Laboratory data

| composition | Curie temperature [°C], lab-measured |
|---|---|
| CrO2 | 117 |
| NiFe0.5Ga1.5O4 | -100 |
| Ba3Cu2Fe24O41 (P63/mmc, Z-type hexaferrite) | 440 |
| Fe0.651Ni0.349 (36 wt% Ni, approximate composition) | 250 |
| Fe7Se8 (triclinic 4C) | 187 |
| Mn2Sb (P4/nmm, tetragonal, Cu2Sb type) | 277 |
| Mn0.3Zn0.3Fe2.4O4 (Fd-3m, film, spinel, LPE film, nominal composition, approximate) | 430 |
| Pr2Fe17 (powder) | 10 |